## FeOOH (akaganéite (β), lowest-field of three fitted sextets, for Fe, 4 K)
Measured results
hyperfine field: 473 kOe

## GdBa2Cu3O7 (Gd site, for Gd)
Measured results
hyperfine field: 290 kOe

## Ni2MnSb (average field at the Z site, for Sb, 100 K)
Measured results
hyperfine field: 291 kOe

## FeOOH (δ, for Fe, 83 K)
Measured results
hyperfine field: 519 kOe

## Cr0.3Co0.2Zn0.5Fe2O4 (Fd-3m, spinel, tetrahedral A site, for Fe, 298 K)
Measured results
hyperfine field: 512 kOe

## Sm0.8Zr0.2Fe10Si2 (I4/mmm, ThMn12 type, average over Fe sites, nominal composition, for Fe, 298 K)
Measured results
hyperfine field: 241 kOe

## Pd1.75MnSb (high-field pattern of two-pattern fit, for Sb, 100 K)
Measured results
hyperfine field: 526 kOe

## Fe0.875S (monoclinic pyrrhotite, site with 31% of Fe, for Fe, 298 K)
Measured results
hyperfine field: 251 kOe

## FeCO3 (R-3c, siderite, extrapolated to 0 K, for Fe)
Measured results
hyperfine field: 184 kOe

## Fe5C2 (powder, χ-carbide, site I, phase in used catalyst, for Fe, 77 K)
Measured results
hyperfine field: 196 kOe

## Fe4(Fe(CN)6)3 (Turnbull's blue, high-spin Fe3+ site, for Fe, 1.6 K)
Measured results
hyperfine field: 543 kOe

## Fe (field opposite to magnetisation, for Fe, 300 K)
Measured results
hyperfine field: 333 kOe